compound, source, zone-centre TO phonon [cm⁻¹]
"ZnO (film, hexagonal, A1)", experimental, 380
ZnS0.816Se0.184 (lower-frequency of two TO modes), experimental, 216.5
"GaN (film, hexagonal, E1, unstrained layer on c-plane sapphire, 298 K)", experimental, 558
"KI (Fm-3m, rock-salt, from assignment of second-order Raman spectra)", experimental, 101
"InN (P63mc, film, wurtzite, E1, strain-free, 298 K)", experimental, 475.8
"RbF (film, 298 K)", experimental, 158
"CdS (P63mc, wurtzite, E1, bulk)", experimental, 235
"GaAs (F-43m, zincblende)", experimental, 268.6
SiC (ZnS structure), experimental, 793
"InSb (F-43m, zincblende, 77 K)", experimental, 180
"Ge (Fd-3m, diamond, top of optical band)", experimental, 301
"LiF (Fm-3m, NaCl type)", experimental, 307
"ZnO (P63mc, wurtzite, A1, bulk)", experimental, 379
"GaN (film, wurtzite, A1)", experimental, 534
"InN (P63mc, film, wurtzite, E1, heteroepitaxial, residual stress)", experimental, 476
"KBr (Fm-3m, rock-salt, from assignment of second-order Raman spectra)", experimental, 113
"GaN (film, cubic (c-GaN), on GaAs(001), 298 K)", experimental, 555
"InN (F-43m, film, 3.8e+19 carriers per cm³, zincblende)", experimental, 470
Al0.44Ga0.56As (AlAs-like mode), experimental, 360.2
Si, experimental, 519
GaP (table mostly at 300 K), experimental, 366
"SiC (F-43m, zincblende, 298 K)", experimental, 794
"BN (polycrystal, cubic)", experimental, 1055
"CdSe0.15Te0.85 (F-43m, zincblende, CdTe-like mode, 300 K)", experimental, 139